| Compound | Band gap (eV) |
|---|---|
| PbTb₂Te₄ | 0.49 |
| Rb₄Pb(PSe₄)₂ | 2.22 |